compound	unit cell (measured)
GdOF (R-3m, rhombohedral)	a = 3.868 Å, c = 19.268 Å
ZnO (P63mc, zincite)	c = 5.176 Å
Mn7SiO12 (I41/acd, braunite)	a = 9.408 Å
Cs2RuO2Cl4 (cubic)	a = 10.07 Å
PdTi2 (I4/mmm, C11b)	a = 3.096 Å, c = 10.104 Å
Al2Si4O10(OH)2 (pyrophyllite 2M1, 298 K)	a = 5.14 Å, b = 8.9 Å, c = 18.55 Å
CaGd0.5Ta0.5O3 (monoclinic perovskite)	b = 4.04 Å
PbBi2Nb2O9 (orthorhombic distortion)	a = 5.492 Å, b = 5.503 Å, c = 25.53 Å
AlPO4 (berlinite (α-quartz type), 298 K)	a = 4.942 Å, c = 10.97 Å
BaCu8As4 (I4/m)	a = 10.455 Å, c = 3.969 Å
CrRh2Te4 (monoclinic, 298 K)	a = 6.841 Å, b = 3.951 Å
BaCoO2.85 (2H layered hexagonal)	a = 5.59 Å, c = 4.83 Å
AgI (F-43m, sphalerite, 298 K)	a = 6.473 Å
Rb2BeF4	a = 7.649 Å, b = 10.184 Å, c = 5.87 Å
KLaGeSe4 (monoclinic, 115 K)	a = 6.875 Å, b = 7.002 Å, c = 8.942 Å
Sn2P2S6 (monoclinic, first modification)	a = 9.378 Å